Measured properties

[measured] HgBa2Ca2Cu3O8 (Hg-1223): unit cell = c = 15.92 Å
[measured] CeB6: unit cell = a = 4.141 Å
[measured] EuCrO3 (orthorhombic): unit cell = a = 5.34 Å
[measured] ZnO (P63mc, film, wurtzite, sol-gel, annealed at 800 C): unit cell = a = 3.241 Å, c = 5.185 Å
[measured] Na3.5Zr2P0.5Si2.5O12 (powder, rhombohedral): unit cell = a = 9.1 Å, c = 22.6 Å
[measured] NaCu2(SO4)2OH(H2O) (natrochalcite, I2/m cell setting): unit cell = a = 8.33 Å, b = 6.16 Å, c = 7.44 Å
[measured] NaHCa2Al4(CO3)4(OH)10 (P4/nmm, tunisite): unit cell = a = 11.22 Å, c = 6.582 Å
[measured] Pb2As2S5 (dufrénoysite): unit cell = c = 8.365 Å
[measured] Tl1.13Ba2Ca0.87Cu2O7 (P4/mmm, Tl1212): unit cell = a = 3.847 Å, c = 12.721 Å
[measured] Na5(NH4)Mn3(B9P6O33(OH)3)(H2O)1.5 (hexagonal): unit cell = a = 11.933 Å, c = 12.129 Å
[measured] NaNO3 (R-3c, nitratine, calcite type): unit cell = a = 5.06 Å, c = 16.81 Å
[measured] NiSb (P63/mmc, NiAs type): unit cell = a = 3.92 Å, c = 5.11 Å
[measured] RbO2 (CaC2 type): unit cell = a = 6.012 Å, c = 7.044 Å
[measured] SrSO4 (celestine): unit cell = a = 8.37 Å, b = 5.35 Å, c = 6.87 Å
[measured] SmFe5Co5Si2 (I4/mmm, ThMn12 type): unit cell = a = 8.42 Å, c = 4.708 Å
[measured] GdNiGa2 (NdNiGa2 type): unit cell = a = 4.12 Å, b = 17.54 Å, c = 4.082 Å
[measured] SrB2O4 (powder, orthorhombic, approximate value): unit cell = a = 12.01 Å, b = 4.34 Å, c = 6.59 Å
[measured] Tm3Ni6Al2 (Im-3m, Ce3Ni6Si2 type): unit cell = a = 8.86 Å
[measured] HfRhSi (NiTiSi type): unit cell = a = 6.48 Å, b = 3.907 Å, c = 7.411 Å
[measured] CuGa0.3In0.7Se2 (I-42d, chalcopyrite): unit cell = a = 5.736 Å, c = 11.448 Å
[measured] KCd(NO2)3 (perovskite, cubic or pseudocubic cell): unit cell = a = 5.325 Å
[measured] SrPuF6 (P-3c1, LaF3 type): unit cell = a = 7.091 Å, c = 7.255 Å
[measured] KMgCl3(H2O)6 (carnallite, synthetic): unit cell = a = 16.054 Å, b = 22.508 Å, c = 9.575 Å
[measured] K3C60 (300 K): unit cell = a = 14.265 Å